Values from experiment

When LaNiCu4 (P6/mmm, CaCu5 type) is measured, the unit cell is a = 5.136 Å, c = 4.069 Å.

Researchers measured BaZrO3 (Pm-3m, perovskite) and found that its unit cell is a = 4.17 Å.